Laboratory data

[experimental] PrH2 (fcc): unit cell = a = 5.515 Å
[experimental] YB22C2N (trigonal): unit cell = a = 5.625 Å
[experimental] CaTiO3 (perovskite, monoclinic cell): unit cell = a = 7.65 Å, b = 7.65 Å, c = 7.65 Å
[experimental] RbAlSiO4: unit cell = a = 9.23 Å, b = 5.34 Å, c = 8.74 Å